In the laboratory, GaP (below 950 C, for Mn) shows an activation energy of diffusion of 4.7 eV.
In the laboratory, Pd0.83Ag0.17 (α', hydrogen-loaded α' hydride phase, for H) shows an activation energy of diffusion of 0.28 eV.
According to lab measurements, W (Im-3m, bcc, for W) has an activation energy of diffusion of 6.6 eV.
In the laboratory, NaF (for K, 853 to 1003 K) shows an activation energy of diffusion of 2 eV.
In the laboratory, Ir (self-diffusion, for Ir) shows an activation energy of diffusion of 4.5 eV.
According to lab measurements, Si (low-concentration P, intrinsic thermal diffusion, for P) has an activation energy of diffusion of 3.7 eV.
In the laboratory, GaAs (for Cd, 1073 to 1373 K) shows an activation energy of diffusion of 2.2 eV.
In the laboratory, Au (for H) shows an activation energy of diffusion of 0.24 eV.
According to lab measurements, Si (for Ti, 1223 to 1473 K) has an activation energy of diffusion of 1.8 eV.
In the laboratory, Li (for Li) shows an activation energy of diffusion of 0.57 eV.
According to lab measurements, Si (interstitial oxygen, combined data from 540 K to melting point, for O) has an activation energy of diffusion of 2.5 eV.
In the laboratory, Fe (bcc, for C) shows an activation energy of diffusion of 0.83 eV.
According to lab measurements, CaF2 (Fm-3m, fluorite, intrinsic, for Sr) has an activation energy of diffusion of 4.4 eV.
According to lab measurements, Si (for Pt) has an activation energy of diffusion of 2.2 eV.
According to lab measurements, LiFePO4 (chemical diffusion, nominally pure, for Li, along a) has an activation energy of diffusion of 0.95 eV.
In the laboratory, Si (neutral-vacancy component of diffusivity, for P) shows an activation energy of diffusion of 3.7 eV.
In the laboratory, ZrO2 (for O, 1073 to 1273 K) shows an activation energy of diffusion of 2.4 eV.
In the laboratory, Cu (substitutional impurity, for Au) shows an activation energy of diffusion of 2.2 eV.
In the laboratory, KCl (Bi2+ ion, for Bi, 673 to 947 K) shows an activation energy of diffusion of 0.97 eV.
According to lab measurements, Si (interstitial diffusion, p-type Si, for Cr, 1173 to 1523 K) has an activation energy of diffusion of 1 eV.
According to lab measurements, KCl (for I, 865 to 1009 K) has an activation energy of diffusion of 2.3 eV.
In the laboratory, Pd (fcc, self-diffusion, for Pd) shows an activation energy of diffusion of 2.8 eV.
In the laboratory, Si (high-temperature range, for Si) shows an activation energy of diffusion of 5 eV.
According to lab measurements, Si (vacancy mechanism, for B) has an activation energy of diffusion of 3.5 eV.